Cu2MnSn (Heusler) was studied experimentally, and its Curie temperature equals 530 K.
FeTiS2 was studied experimentally, and its Curie temperature equals 160 K.
As measured, GaV5Se9 (powder, in 100 G field) is found to have a Curie temperature of 21 K.
Fe3GeTe2 (bulk limit, approximate) was studied experimentally, and its Curie temperature equals 180 K.